CdCl2 (R-3m, CdCl2 type, 298 K) | lab-measured | formation enthalpy -93.6 kcal/mol
BaSO3 (298 K) | lab-measured | formation enthalpy -282.6 kcal/mol
B2O3 (crystalline, not glass, 298 K) | lab-measured | formation enthalpy -303.64 kcal/mol
WF6 (solid, referred to 298 K, above its melting point, 298 K) | lab-measured | formation enthalpy -418.2 kcal/mol
Fe2O3 | lab-measured | formation enthalpy -190.7 kcal/mol
FeMoO4 (298 K) | lab-measured | formation enthalpy -255.3 kcal/mol
CaSiO3 (wollastonite, 298 K) | lab-measured | formation enthalpy -377.9 kcal/mol
TeO2 (298 K) | lab-measured | formation enthalpy -77.1 kcal/mol
Nd2(SO4)3(H2O)5 (298 K) | lab-measured | formation enthalpy -1318.4 kcal/mol
Ca3MgSi2O8 (merwinite, 298 K) | lab-measured | formation enthalpy -1067.3 kcal/mol
NiSe (precipitated) | lab-measured | formation enthalpy -14.7 kcal/mol
S (monoclinic, relative to rhombic sulfur, 298 K) | lab-measured | formation enthalpy 0.08 kcal/mol
Al2Si2O5(OH)4 (kaolinite, 298 K) | lab-measured | formation enthalpy -984 kcal/mol
CuO (tenorite) | lab-measured | formation enthalpy -37.3 kcal/mol
UO3(H2O)2 (298 K) | lab-measured | formation enthalpy -437.3 kcal/mol
Te (amorphous, amorphous precipitate, 298 K) | lab-measured | formation enthalpy 2.7 kcal/mol
PbSe (298 K) | lab-measured | formation enthalpy -23.9 kcal/mol
Ba(ClO3)2 (298 K) | lab-measured | formation enthalpy -181.7 kcal/mol
KF (298 K) | lab-measured | formation enthalpy -134.1 kcal/mol
BiF3 (298 K) | lab-measured | formation enthalpy -216 kcal/mol
CoCO3 | lab-measured | formation enthalpy -172.8 kcal/mol
VCl3 (298 K) | lab-measured | formation enthalpy -137 kcal/mol
MgNH4PO4(H2O)6 (298 K) | lab-measured | formation enthalpy -880 kcal/mol
USb2 (P4/nmm, Cu2Sb type, 298 K) | lab-measured | formation enthalpy -41.5 kcal/mol
VC (derived from vapour pressures at 2346-2545 K, 298.15 K) | lab-measured | formation enthalpy -22.7 kcal/mol
NiF2 (298 K) | lab-measured | formation enthalpy -159.5 kcal/mol
InP (298 K) | lab-measured | formation enthalpy -18 kcal/mol
PtBr3 (298 K) | lab-measured | formation enthalpy -30.9 kcal/mol
Lu2O3 | lab-measured | formation enthalpy -449 kcal/mol
ScCl3 (298 K) | lab-measured | formation enthalpy -220.7 kcal/mol
Zn(NO3)2 | lab-measured | formation enthalpy -115.1 kcal/mol
NaAl(SO4)2(H2O)12 (alum, 298 K) | lab-measured | formation enthalpy -1434.7 kcal/mol